[measured] Nd2Fe14BH2.8 (P42/mnm, 300 K): magnetic anisotropy constant = 0.79 MJ/m³
[measured] YCo4B (K1, 6 K): magnetic anisotropy constant = -0.764 MJ/m³
[measured] Mn1.8Fe1.2O4 (195 K): magnetic anisotropy constant = -0.004 MJ/m³
[measured] MnFe2O4 (Fd-3m, spinel, 293 K): magnetic anisotropy constant = -0.0028 MJ/m³
[measured] BaFe12O19 (uniaxial, c easy axis): magnetic anisotropy constant = 0.33 MJ/m³
[measured] Fe3Al (Fm-3m, D03, ordered, 80 K): magnetic anisotropy constant = -0.019 MJ/m³
[measured] Fe1.71Co0.29P (hexagonal, metastable phase, Fe:Co 85:15 by weight): magnetic anisotropy constant = 0.31 MJ/m³
[measured] Fe0.3Ni0.7 (fcc, K1; nominal composition, 287 K): magnetic anisotropy constant = 0.00068 MJ/m³
[measured] Fe (bcc, K1, 298 K): magnetic anisotropy constant = 0.048 MJ/m³
[measured] Co (K1, uniaxial, 97 K): magnetic anisotropy constant = 0.79 MJ/m³
[measured] SmFe11Ti: magnetic anisotropy constant = 4.87 MJ/m³
[measured] Mn4N (film, uniaxial Ku, epitaxial (100) film on MgO(001) or SrTiO3(001), c/a 0.99): magnetic anisotropy constant = 0.22 MJ/m³